Reported measurements

- (K0.4425Na0.52Li0.0375)(Nb0.8825Sb0.07Ta0.0475)O3 (ceramic): ferroelectric Curie temperature (measured) 274 °C
- LiNbO3 (trigonal 3m): ferroelectric Curie temperature (measured) 1140 °C
- KIO3 (transition from an already polar (pyroelectric) phase; ferroelectric polarisation arises perpendicular to pyroelectric polarisation): ferroelectric Curie temperature (measured) 212 °C
- Bi0.62Pb0.38Mg0.31Ti0.69O3 (ceramic, sintered at 1100 C): ferroelectric Curie temperature (measured) 428 °C
- Ba0.94Dy0.06Ti0.94Sc0.06O3 (ceramic, perovskite, relaxor, temperature of permittivity maximum, 200 nm grains): ferroelectric Curie temperature (measured) 5 °C
- KNbO3: ferroelectric Curie temperature (measured) 434 °C
- Pb(Ni0.33Nb0.67)O3 (perovskite): ferroelectric Curie temperature (measured) -120 °C
- Na0.5Bi4.5Ti4O15 (with 0.5 wt% CeO2 added): ferroelectric Curie temperature (measured) 655 °C
- Ba0.85Ca0.15Zr0.05Ti0.95O3 (from the dielectric maximum, hydrothermally prepared): ferroelectric Curie temperature (measured) 125 °C
- (Na0.475K0.475Li0.05NbO3)0.98(Bi0.48Na0.48Ba0.04TiO3)0.02: ferroelectric Curie temperature (measured) 415 °C
- Mn3B7O13Cl (boracite): ferroelectric Curie temperature (measured) 407 °C
- PbZr0.2Ti0.42Cr0.076Ni0.076Sb0.228O3 (ceramic, perovskite, morphotropic phase boundary composition, sintered at 1180 C, about 93% dense): ferroelectric Curie temperature (measured) 340 °C
- CaBi4Ti3.95V0.05O15: ferroelectric Curie temperature (measured) 791 °C
- BaTiO3 (ceramic, semiconducting ceramic, tetragonal to cubic): ferroelectric Curie temperature (measured) 120 °C
- Rb3MoO3F3 (tetragonal phase II to cubic paraelectric phase I): ferroelectric Curie temperature (measured) 265 °C
- Pb0.975Sr0.02Ag0.005Zr0.52205Ti0.46295Nb0.015O3 (ceramic): ferroelectric Curie temperature (measured) 349 °C